Laboratory data

As measured, SiO2 (amorphous, fused quartz, 293 K) is found to have a heat capacity of 44 J/(mol K). CdS (P63mc, wurtzite, 298 K) was studied experimentally, and its heat capacity equals 47 J/(mol K). MgSiO3 (298 K) was studied experimentally, and its heat capacity equals 82 J/(mol K). As measured, SiO2 (amorphous, 298 K) is found to have a heat capacity of 47 J/(mol K). SiC (sample density 3146 kg/m3, 300 K) was studied experimentally, and its heat capacity equals 27 J/(mol K). As measured, Fe0.879Si0.121 (polycrystal, Fe-6.5 wt% Si, rapidly quenched, 304 K) is found to have a heat capacity of 28 J/(mol K). MnCl2 (from polynomial fit to data, 298.15 K) was studied experimentally, and its heat capacity equals 73 J/(mol K). Bi (291 K) was studied experimentally, and its heat capacity equals 25 J/(mol K). As measured, Nb (298 K) is found to have a heat capacity of 25 J/(mol K). As measured, Hg2SO4 (298 K) is found to have a heat capacity of 132 J/(mol K). Mg1.8Fe0.2SiO4 (olivine, 300 K) was studied experimentally, and its heat capacity equals 120 J/(mol K). Pb (298 K) was studied experimentally, and its heat capacity equals 27 J/(mol K). CaCO3 (Pnma, aragonite) was studied experimentally, and its heat capacity equals 81 J/(mol K). As measured, Tb (298 K) is found to have a heat capacity of 29 J/(mol K). Si (mean over 0-100 °C, 273 to 373 K) was studied experimentally, and its heat capacity equals 19 J/(mol K). As measured, KAl3Si3O10(OH)2 (muscovite) is found to have a heat capacity of 342 J/(mol K). As measured, Si3N4 (ceramic, hot-pressed, Si3N4 > 95%) is found to have a heat capacity of 98 J/(mol K). As measured, Sn (I41/amd, β (white tin), tetragonal) is found to have a heat capacity of 27 J/(mol K). NaCN (298 K) was studied experimentally, and its heat capacity equals 69 J/(mol K). Al2O3 (300 K) was studied experimentally, and its heat capacity equals 79 J/(mol K). As measured, Sc (mean over 0-100 C, 273 to 373 K) is found to have a heat capacity of 25 J/(mol K). BAs (F-43m, 298 K) was studied experimentally, and its heat capacity equals 35 J/(mol K). As measured, MoO3 (298.16 K) is found to have a heat capacity of 74 J/(mol K). WC (298 K) was studied experimentally, and its heat capacity equals 36 J/(mol K). Er (298 K) was studied experimentally, and its heat capacity equals 28 J/(mol K). CaF2 (fluorite) was studied experimentally, and its heat capacity equals 71 J/(mol K). SnO2 (cassiterite, 298 K) was studied experimentally, and its heat capacity equals 53 J/(mol K). As measured, NiS2 (298 K) is found to have a heat capacity of 71 J/(mol K). As measured, P (black, 298 K) is found to have a heat capacity of 21 J/(mol K). As (mean over the range, 273 to 373 K) was studied experimentally, and its heat capacity equals 26 J/(mol K). As measured, Bi2O3 (289.3 K) is found to have a heat capacity of 110 J/(mol K). PuC (Fm-3m, NaCl type, 298 K) was studied experimentally, and its heat capacity equals 47 J/(mol K).